Reported measurements

- P4S3 (hexagonal): melting point (lab-measured) 446 K
- SbCl3 (rhombic): melting point (lab-measured) 346 K
- CdSe (hexagonal): melting point (lab-measured) 1580 K
- SbBr3 (I): melting point (lab-measured) 370 K
- HfN: melting point (lab-measured) 3660 K
- Ta (Im-3m, bcc): melting point (lab-measured) 3260 K
- Sb (A7): melting point (lab-measured) 903 K
- Co (I): melting point (lab-measured) 1760 K
- SrZrO3: melting point (lab-measured) 2880 K
- BrF3 (orthorhombic): melting point (lab-measured) 282 K
- Zn (approximate, commercial purity): melting point (lab-measured) 691 K
- CdSb (Pbca, orthorhombic): melting point (lab-measured) 729 K